Measured properties

- Au (for Au-Au): bond length (experimental) 2.9 Å
- V7S8 (P3221, eliopoulosite, mean of V6 octahedron, natural crystal with minor Ni, Fe, for V-S): bond length (experimental) 2.4 Å
- Tc (P63/mmc, hcp, 99Tc isotope, for Tc-Tc): bond length (experimental) 2.7 Å
- LiMoO2AsO4 (As5+, shortest of four, refinement with R 3.95, for As-O): bond length (experimental) 1.7 Å